Values from experiment

Ca2FeReO6 (double perovskite) by measurement -> Curie temperature 539 K
SmCo4B (P6/mmm) by measurement -> Curie temperature 516 K
FeCr1.4In0.6S4 (Fd-3m, spinel) by measurement -> Curie temperature 145 K
Na5Fe3F14 by measurement -> Curie temperature 80 K
Co2MnSi (L21) by measurement -> Curie temperature 985 K
NpFe2 (polycrystal, Laves phase, approximate) by measurement -> Curie temperature 500 K
PrTiFe11 (I4/mmm, polycrystal, ThMn12 type) by measurement -> Curie temperature 550 K
Sr2CrReO6 (double perovskite) by measurement -> Curie temperature 635 K